It takes 8.8 eV to lift an electron across the band gap of MgSiO3.

CsNdTa2O7 is a wide-gap material with a band gap of 4.4 eV.